Values from experiment

SiO2 (amorphous, fused silica, bulk dielectric strength) by measurement -> breakdown field 0.1 MV/cm
NaCl (0.8:8000 us impulses, gold cathode, polished, annealed, mean, 293 K) by measurement -> breakdown field 1.12 MV/cm
NaF (average of several sources, depends on thickness and test geometry, 298 K) by measurement -> breakdown field 2.4 MV/cm
Ta2O5 (amorphous, film, sputtered, 230 nm thick, annealed at 150 C) by measurement -> breakdown field 1.54 MV/cm
KI (along [100], 298 K) by measurement -> breakdown field 0.57 MV/cm
BaTiO3 (film, polycrystalline) by measurement -> breakdown field 0.8 MV/cm
SiC (F-43m, 3e+16 carriers per cm³, 3C, n-type, donor density 3e16 cm-3, 298 K) by measurement -> breakdown field 1.4 MV/cm
Al2O3 by measurement -> breakdown field 0.098 MV/cm
Si (diamond structure, 298 K) by measurement -> breakdown field 0.3 MV/cm
Al2O3 (ceramic, 99.7% Al2O3 + 0.25% MgO, 0.2% porosity, 293 K) by measurement -> breakdown field 0.3 MV/cm
C (Fd-3m, diamond) by measurement -> breakdown field 7 MV/cm
SiO2 (amorphous, film, plasma anodic oxidation of Si at 1-10 Pa, before anneal, approximate) by measurement -> breakdown field 4 MV/cm